Values from experiment

Experiments find that Tl2Ba2Ca2Cu3O10 (optimally doped with excess oxygen) has a superconducting temperature of 118 K.
Experiments find that SN (monoclinic polymer (SN)x) has a superconducting temperature of 0.26 K.
Experiment gives TlV6S8 (P63, polycrystal, Nb3Te4 type, approximate, broad transition) a superconducting temperature of 2.5 K.
Experiments find that I2Mo6S6 (PbMo6S8 type) has a superconducting temperature of 14 K.
Experiments find that Ga5V2 (Hg5Mn2 type) has a superconducting temperature of 3.55 K.
Experiments find that Ni0.2805Zr0.5695Ti0.15 (amorphous) has a superconducting temperature of 2.65 K.
Experiments find that La0.99Nd0.01 has a superconducting temperature of 4.7 K.
Experiment gives YBa2Cu3O7 (film, approximate; MOCVD film on MgO and SrTiO3, oxygen annealed) a superconducting temperature of 92 K.